Experimental results

compound & method & activation energy of diffusion [kcal/mol] \\
\hline
Mo (vacuum anneal, for Co, 2123 to 2623 K) & experiment & 106.7 \\
Ca5(PO4)3F (fluorapatite, chemical diffusion from silicate melt, mean of directions, for Sr, 1173 to 1523 K) & experiment & 100 \\
Ag0.515Mg0.485 (for Ag, 773 to 973 K) & experiment & 39.5 \\
Fe (α (bcc), for C) & experiment & 20.1 \\
Ti (polycrystal, β, low-activation-energy term of two-exponential fit, for Mo, 1173 to 1923 K) & experiment & 36.9 \\
Mg (P63/mmc, hcp, first of two lattice directions, for Mg) & experiment & 32.2 \\
Al (from eutectic alloy, for Cu, 713 to 813 K) & experiment & 34.9 \\
Zr (α, best mean over whole range, for O, 563 to 1773 K) & experiment & 48.2 \\
Ag (Fm-3m, fcc, for Ag) & experiment & 44.1 \\
KAlSi3O8 (orthoclase, Or94 composition, for Ar) & experiment & 43.1 \\
Be (polycrystal, for Ag, 929 to 1170 K) & experiment & 46.1 \\
Al (for Cu) & experiment & 33.9 \\
Cu (for Au) & experiment & 49.7 \\
Ni (polycrystal, for Ni, 1358 to 1573 K) & experiment & 69.5 \\
Si (for P, 1453 to 1603 K) & experiment & 68.3 \\
Ti (polycrystal, β, lower-energy term of two, for Ti, 1173 to 1813 K) & experiment & 31.2 \\
Zr (polycrystal, β, for Nb, 1503 to 1908 K) & experiment & 36.6 \\
Fe0.866Ni0.134 (γ, 0.06 wt% C, for Ni, 1323 to 1573 K) & experiment & 64.5 \\
Au (polycrystal, for Au, 993 to 1273 K) & experiment & 42.9 \\
Pr (polycrystal, β, for Pr) & experiment & 29.4 \\
Fe (Im-3m, polycrystal, α, paramagnetic, for Au, 1073 to 1173 K) & experiment & 62.4 \\
MgO (doped with 2.65% Fe, for Mg) & experiment & 117 \\
Ni (below 1 at% Mo, for Mo) & experiment & 68.9 \\
Co (for Co) & experiment & 62.5 \\
Cu (Fm-3m, fcc, for Zn) & experiment & 45.6 \\
Zr (polycrystal, β, low-temperature term of two-exponential fit, for Ce, 1153 to 1873 K) & experiment & 41.4 \\
Cu0.95Zn0.05 (chemical diffusion, for Zn, 1053 to 1188 K) & experiment & 40 \\
Pu0.5Zr0.5 (εβ, intrinsic diffusion in a concentration gradient, for Pu, 973 to 1143 K) & experiment & 28 \\
V (for V, 1873 to 2163 K) & experiment & 91.5 \\
Fe0.99998Pb0.00002 (for Fe, 1023 to 1163 K) & experiment & 58.35 \\
Nb (for S, 1643 to 2043 K) & experiment & 73.1 \\
NaCl (below 550 C, lower branch, impurity or frozen-in defects, for Na) & experiment & 17.7 \\